Values from experiment

| compound | magnetic order, experimental |
|---|---|
| Mn2Hg5 (P4/mbm, tetragonal) | antiferromagnetic |
| Fe70Ru30 (P63/mmc, ε (hcp)) | antiferromagnetic |
| TmNiC2 (Amm2, CeNiC2 type) | antiferromagnetic |
| Mn3ZnN (perovskite) | antiferromagnetic |